NH4HCO3 (298 K) was studied experimentally, and its standard entropy equals 28.3 cal/(mol K).
OsO4 (298 K) was studied experimentally, and its standard entropy equals 34.7 cal/(mol K).